Measured properties

Experiments find that Ge (acceptor, second of two levels, for Cd) has a defect level above the valence band of 0.15 eV.
Experiments find that GaN (C on N site, neutral charge state, for C) has a defect level above the valence band of 0.29 eV.
Experiment gives GaAs (first acceptor level, substitutional, for Ni) a defect level above the valence band of 0.2 eV.
Experiments find that Si (0/+ transition, emission activation energy, for Au) has a defect level above the valence band of 0.35 eV.
Experiment gives Si (double acceptor, 0/- transition, substitutional, for Zn) a defect level above the valence band of 0.33 eV.
Experiment gives Si (acceptor, upper of two levels, for Ni) a defect level above the valence band of 0.76 eV.
Experiment gives Si (single donor level (0/+), negative-U ordering, for vacancy) a defect level above the valence band of 0.05 eV.
Experiments find that GaN (C on N site with O on N site, yellow luminescence band (2.2 eV), for C-O complex) has a defect level above the valence band of 0.86 eV.
Experiment gives Si (donor, for Au-Fe pair) a defect level above the valence band of 0.43 eV.
Experiment gives Si (extended defect in ion-implanted Si, for {113} extended interstitial defect) a defect level above the valence band of 0.5 eV.
Experiments find that GaN (deep acceptor, for Ga vacancy) has a defect level above the valence band of 0.87 eV.
Experiment gives GaAs (for Cu pair) a defect level above the valence band of 0.24 eV.